compound, source, heat capacity [J/(mol K)]
ZnP2 (298 K), measured, 73.2
Na2SO4(H2O)10, measured, 618
Be (298 K), measured, 16.35
"Mn2SiO4 (tephroite, 298 K)", measured, 130.4